Reported measurements

formula, source, density [g/cm³]
"SiO2 (P42/mnm, stishovite, X-ray density)", measured, 4.287
Mn(H2O)4(N5)2(H2O)4 (205 K), measured, 1.608
"PuNi2 (Fd-3m, Cu2Mg type)", measured, 13.1
"CoTe2 (Pnn2, marcasite, X-ray density)", measured, 7.92
"CaNaBeSi2O6F (leucophanite, calculated from X-ray cell)", measured, 2.948
Pb5(PO4)3Cl (pyromorphite), measured, 6.8
NH4SCN (monoclinic), measured, 1.3
MnSi2 (286 K), measured, 5.24